## Cu (film, electrodeposited coating, 50 g load, 298 K)
Lab-measured results
Vickers hardness: 106 kgf/mm²

## ZrN (film)
Lab-measured results
Vickers hardness: 2780 kgf/mm²

## Ti (HV0.2, uncoated substrate)
Lab-measured results
Vickers hardness: 210 kgf/mm²

## Al2O3 (approximate value)
Lab-measured results
Vickers hardness: 2400 kgf/mm²

## Na2S2O3(H2O)5 (mean value)
Lab-measured results
Vickers hardness: 18 kgf/mm²